Rb(UO2)(NO3)3 (shortest bond, in uranyl group, for U-O) | measured | bond length 1.8 Å
Cu2Ca2Si3O10(H2O)2 (kinoite, Cu(1) site, to H2O, square-planar bond, for Cu-O) | measured | bond length 1.9 Å